Measured properties

Measurements on Cu (film, spin-valve back layer, exponential decay length, 298 K) yield an electron mean free path of 19 nm.
Measurements on La (298 K) yield an electron mean free path of 4.1 nm.
Measurements on Au (film, epitaxial film, 293 K) yield an electron mean free path of 42 nm.